P (film, black phosphorus, multilayer flake, in-plane, along zigzag) | experimental | thermal conductivity 40 W/(m K)
HfB2 (ceramic, hot-pressed at 2000 C, no additive, 873 K) | experimental | thermal conductivity 79 W/(m K)
Sn (tetragonal, 293 K) | experimental | thermal conductivity 62.7 W/(m K)
Fe (298 K) | experimental | thermal conductivity 75 W/(m K)